Measured properties

Experiment gives Cr23C6 (298.15 K) a standard entropy of 609 J/(mol K).
Experiment gives NiSO4(H2O)6 (retgersite (α), 298 K) a standard entropy of 334 J/(mol K).
Experiments find that In2Te3 (298.15 K) has a standard entropy of 234 J/(mol K).
Experiments find that Tm (P63/mmc, hcp, 298 K) has a standard entropy of 74 J/(mol K).
Experiment gives NiAl3 (orthorhombic, 298 K) a standard entropy of 111 J/(mol K).
Experiments find that Er (hcp, 298 K) has a standard entropy of 73 J/(mol K).
Experiments find that LaBr3 (hexagonal, 298 K) has a standard entropy of 182 J/(mol K).
Experiment gives UO3 (298 K) a standard entropy of 97 J/(mol K).
Experiments find that Na (bcc, 298 K) has a standard entropy of 51 J/(mol K).
Experiments find that CdTe (F-43m, zincblende) has a standard entropy of 94 J/(mol K).
Experiment gives Pd (298.15 K) a standard entropy of 38 J/(mol K).
Experiment gives GeO2 (α, tetragonal) a standard entropy of 40 J/(mol K).
Experiment gives CuTlTe2 (298 K) a standard entropy of 208 J/(mol K).
Experiments find that Ag2SO4 (298 K) has a standard entropy of 201 J/(mol K).
Experiment gives C (P63/mmc, graphite, 298.15 K) a standard entropy of 5.7 J/(mol K).
Experiments find that Mg4Si6O15(OH)2(H2O)6 (sepiolite, 298.15 K) has a standard entropy of 613 J/(mol K).
Experiment gives NaAlO2 (298 K) a standard entropy of 70 J/(mol K).
Experiments find that Na2B4O7(H2O)10 (298 K) has a standard entropy of 586 J/(mol K).
Experiment gives NiAl2O4 (cubic, 298 K) a standard entropy of 98 J/(mol K).
Experiments find that NiSb (hexagonal, 298 K) has a standard entropy of 73 J/(mol K).
Experiments find that K2Cr2O7 (298 K) has a standard entropy of 291 J/(mol K).
Experiments find that RbBr (298 K) has a standard entropy of 108 J/(mol K).
Experiments find that PbI2 (hexagonal, 298 K) has a standard entropy of 175 J/(mol K).
Experiments find that NaI (298 K) has a standard entropy of 99 J/(mol K).